Laboratory data

composition	electron mobility (lab-measured) [cm²/(V s)]
S (293 K)	0.00075
Mg2Si (film, 2.2e+16 carriers per cm³, undoped, fine-grained polycrystalline sputtered film on glass, grain-boundary limited, Hall)	2
SiC (F-43m, cubic (β), high purity, 300 K)	980
Ge (weak doping limit, 300 K)	3900
Si (donor density 1e16 cm-3, 300 K)	1200
InN (P63mc, film, 1.5e+18 carriers per cm³, wurtzite, n-type, 1000 nm c-plane film, includes surface accumulation layer, Hall)	1200
Cu (approximate value, 298 K)	40
GaAs (film, 6e+15 carriers per cm³, n-type, MOCVD, V/III 5, 77 K)	7592
CdS (α, largest measured, nearly pure, 300 K)	295
GaAs (film, 4.5e+14 carriers per cm³, undoped n-type vapour-grown epitaxial layer, Hall, 300 K)	7000
Mg0.05Zn0.95O (film, 4.4e+19 carriers per cm³, Ga-doped (3 at.% Ga target), nominal target composition, sputtered on Si, contains metal/oxide nanoclusters, Hall, 298 K)	1.93
Fe2O3 (ceramic, α, Zr- or Nb-doped, exhaustion region, drift, 1200 K)	0.1
ZnO (film, 6e+19 carriers per cm³, Ga-doped, N-implanted 1e16 cm-2, annealed in O2 at 550 C, Hall, 298 K)	21
ZnO (film, 1.5e+18 carriers per cm³, n-type, epitaxial on sapphire, deposited at 650 C, in the basal plane, Hall, 300 K)	24
InP (4.5e+15 carriers per cm³, undoped, as-grown, Hall)	4340
C (Fd-3m, diamond, Hall)	2200
InN	3300
In0.53Ga0.47As (film, lattice-matched to InP, 298 K)	8450
GaP (n-type, not the maximum possible mobility)	130
Si (1e+16 carriers per cm³, low field, doping density 1e16 cm-3, 300 K)	1300
Al0.65Ga0.35N (film, 2.1e+18 carriers per cm³, n-type, Si-doped)	20
HgIn2S4 (Fd-3m, spinel, rough value, 298 K)	2
GaAs (undoped semi-insulating, tail end of crystal, Hall, 850 K)	2000
Ga0.47In0.53As (film, 1.2e+16 carriers per cm³, nominally undoped n-type MOCVD epilayer on InP, nearly lattice-matched, Hall, 77 K)	17600